Measured properties

Pb(Zn0.3067Nb0.6133Ti0.08)O3 ([001]-poled, multidomain, macroscopic 4mm, 298 K) by measurement -> piezoelectric coefficient e15 10 C/m²
ZnO (hexagonal 6 mm, 298 K) by measurement -> piezoelectric coefficient e15 -0.37 C/m²